Values from experiment

formula	static permittivity (experimental)
BaSO4 (barite, principal axis 1)	7.65
KMg3AlSi3O10(OH)2 (phlogopite, at 1 MHz)	6.5